Laboratory data

formula & method & superconducting temperature [K] \\
\hline
Ti0.98Rh0.02 (α martensite, as-cast) & experiment & 1.73 \\
La1.84Ba0.16CuO4 (x approximately 0.08 in (La1-xBax)2CuO4) & experiment & 30 \\